[experimental] CoSeO4(H2O)6 (at 589 nm, least principal value): refractive index = 1.5